Li₂La₂Ti₃O₁₀ possesses a bandgap of 3.64 eV. The accepted value for the bandgap of La₂CaB₁₀O₁₉ is 8.3 eV. How wide is the bandgap in LaTa₃O₉? It's 3.87 eV. How wide is the bandgap in La₂NiO₄? It's 4.0 eV. La₄InSbS₉ has a bandgap of 2.07 eV. LaY is metallic, so its bandgap is 0 eV.